Experimental results

| formula | refractive index, lab-measured |
|---|---|
| RbClO3 (at 589 nm, along c) | 1.484 |
| CaMgSi2O6 (at 589 nm, diopside, middle principal value) | 1.676 |